Measurements on Nb5Si3 (α, tetragonal) yield a unit cell of a = 6.583 Å.
By experiment, one obtains for CuMoO4 (α) a unit cell of a = 9.901 Å, b = 6.786 Å, c = 8.369 Å.
Measurements on Nb2O5 (TT (pseudohexagonal), 298 K) yield a unit cell of a = 3.607 Å, c = 3.925 Å.
By experiment, one obtains for FeOOH (α, goethite) a unit cell of a = 9.95 Å, b = 3.01 Å, c = 4.62 Å.
Measurements on Ag (1933 data, probably old angstrom (kX) scale) yield a unit cell of a = 4.077 Å.
Measurements on K0.5Bi0.5TiO3 (P4mm, ceramic, tetragonal perovskite, 298 K) yield a unit cell of c = 4.002 Å.
Measurements on Ti0.92Sn0.08 (P63/mmc, αTi, cph (Mg type)) yield a unit cell of a = 2.957 Å, c = 4.735 Å.
Measurements on RbIO4 (I41/a, tetragonal H0_4) yield a unit cell of a = 5.921 Å, c = 13.052 Å.